Laboratory data

[experimental] ZnO (at 589 nm, zincite, single listed value): refractive index = 2.01
[experimental] Ca5(AsO4)3OH (at 589 nm, in the basal plane): refractive index = 1.687
[experimental] KMgCl3(H2O)6 (at 589 nm, carnallite, least principal value): refractive index = 1.467
[experimental] Mg2Al4Si5O18 (at 589 nm, cordierite, hexagonal, along c): refractive index = 1.519
[experimental] NaAlSi3O8 (at 589 nm, albite, natural, Ab 98.4 An 0.4 Or 1.2 mol%, least principal value): refractive index = 1.5283
[experimental] NaAlSi3O8 (at 589 nm, albite): refractive index = 1.535
[experimental] ZnO (P63mc, at 632.8 nm, wurtzite, bulk): refractive index = 1.988
[experimental] Fe2TiO5 (at 671 nm, pseudobrookite, least principal value): refractive index = 2.38
[experimental] BaAl2Si2O8 (at 589 nm, celsian (monoclinic, ordered), least principal value): refractive index = 1.587
[experimental] MgSiO3 (at 589 nm, enstatite, natural colorless gem, Sri Lanka, may contain minor Fe, least principal value): refractive index = 1.658
[experimental] InSb (at 689 nm, 300 K): refractive index = 5.13
[experimental] Mn3O4 (I41/amd, hausmannite): refractive index = 2.45